Experiments find that SrUF6 (D0_6) has a unit cell of a = 4.11 Å, c = 7.3 Å.
Experiment gives Cd3B7O12.65S0.85 (boracite, cubic) a unit cell of a = 12.484 Å.
Experiments find that GdSF (P4/nmm, powder, PbFCl type) has a unit cell of a = 3.83 Å, c = 6.85 Å.
Experiment gives LiTl (cP2) a unit cell of a = 3.43 Å.